Reported measurements

formula, source, linear thermal expansion coefficient [10⁻⁶/K]
V (273 to 313 K), lab-measured, 7.7
"TaC (ceramic, mean up to this temperature)", lab-measured, 6.7
TaC (293 K), lab-measured, 5.1
"NaCN (Fm-3m, cubic, NaCl type (NaCN I), 473 K)", lab-measured, 64
GdB4 (293 to 1273 K), lab-measured, 7
"Si3N4 (P63, β, along c, 273 to 1273 K)", lab-measured, 3.7
"Bi (hexagonal, 273 to 373 K)", lab-measured, 13
"Ti (polycrystal, 99.9% purity, 293 to 366 K)", lab-measured, 8.4
"Mg (in the basal plane, 20 K)", lab-measured, 0.36
Si (mean up to 100 C), lab-measured, 3.1
"NH4H2PO4 (along c, 293 K)", lab-measured, 4
"Mn3Zn0.85Si0.15N (polycrystal, antiperovskite, mean below 150 K)", lab-measured, 1.4
"CaSO4(H2O)2 (gypsum, tensor component alpha22, along b, 298 K)", lab-measured, 41
"BaZr0.1Ce0.7Y0.1Yb0.1O3 (perovskite, oxygen-deficient (O3-delta), in Ar, humidity not indicated, 993 to 1373 K)", lab-measured, 9.1
"RbBr (Fm-3m, NaCl structure, 800 K)", lab-measured, 58
"Sb (gray, 298 K)", lab-measured, 11
Cu (273 K), lab-measured, 16
AlN (ceramic), lab-measured, 4.6
"CuInTe2 (I-42d, chalcopyrite, 300 K)", lab-measured, 7.1
HfB2 (300 to 1300 K), lab-measured, 6.3
"U (orthorhombic, along b, 293 K)", lab-measured, 0
"SiC (ceramic, with 2% BeO additive, 293 to 473 K)", lab-measured, 3.7
"Ta (linear term at 0 C of quadratic fit to measured length, 273 K)", lab-measured, 6.5
"KCl (Fm-3m, rock-salt, 6 K)", lab-measured, 0.009
"Os (P63/mmc, hcp, along c)", lab-measured, 7.1
"ZnS (Raytheon standard grade, 173 K)", lab-measured, 4.6
"BaTiO3 (rhombohedral, pseudocubic cell axis, along c, 113 to 174 K)", lab-measured, 8.2
Cu (fcc), lab-measured, 16
"BN (ceramic, hot-pressed, parallel to pressing direction, 293 to 1273 K)", lab-measured, 7.5
"C (graphite, in the basal plane, 300 K)", lab-measured, -1.2
"Pb (polycrystal, rolled, average value)", lab-measured, 30
Cu (273 to 673 K), lab-measured, 18